formula	thermal conductivity (measured) [W/(m K)]
TiC (ceramic, pressed and sintered, 523 K)	33
CsBr (cubic, 300 K)	0.85